Experimental results

Researchers measured Na0.28HfNCl (β) and found that its superconducting temperature is 22 K. Researchers measured V3Si and found that its superconducting temperature is 17 K. When K3C60 is measured, the superconducting temperature is 18 K. When Mo0.06Ti0.94 (Im-3m, bcc, metastable) is measured, the superconducting temperature is 2.04 K. When Mo6Se7.97S0.03 (polycrystal) is measured, the superconducting temperature is 6.23 K. When Bi2Sr2Ca2Cu3O10 (BSCCO-2223) is measured, the superconducting temperature is 108 K. When Bi2Sr2CaCu2O8 (Bi-2212) is measured, the superconducting temperature is 73.8 K. Researchers measured YBa2Cu3O7 (orthorhombic perovskite-like, YBa2Cu3O7-δ) and found that its superconducting temperature is 93 K.